Measured properties

Researchers measured SiO2 (crystalline, 300 K) and found that its heat capacity is 44.77 J/(mol K).
When Mo (mean over 0-100 C, 273 to 373 K) is measured, the heat capacity is 23 J/(mol K).
When Bi (mean over the temperature range, 295 to 324 K) is measured, the heat capacity is 25.73 J/(mol K).
Researchers measured Pb (294 K) and found that its heat capacity is 25.1 J/(mol K).
Researchers measured Se (298.2 K) and found that its heat capacity is 24.5 J/(mol K).
Researchers measured NbC0.81 (ordered carbon vacancies, 300 K) and found that its heat capacity is 33.85 J/(mol K).
When PbO (mean over the range, 289 to 373 K) is measured, the heat capacity is 45.8 J/(mol K).
Researchers measured Fe3Al2Si3O12 (almandine, 298 K) and found that its heat capacity is 350.3 J/(mol K).
When Mo (bcc, 293 K) is measured, the heat capacity is 24.9 J/(mol K).
Researchers measured Mo (near room temperature) and found that its heat capacity is 24.1 J/(mol K).
When La0.75Sr0.25MnO3 (298 K) is measured, the heat capacity is 125 J/(mol K).
Researchers measured Fe0.65Ni0.35 (293 K) and found that its heat capacity is 28.4 J/(mol K).
When S (α, mean over the range, 273 to 373 K) is measured, the heat capacity is 23.4 J/(mol K).
Researchers measured Ni0.674Cr0.326 (Ni-30 wt% Cr, 296 K) and found that its heat capacity is 24.3 J/(mol K).
When LaAl2 (298 K) is measured, the heat capacity is 73.71 J/(mol K).
When TiO2 (300 K) is measured, the heat capacity is 54.6 J/(mol K).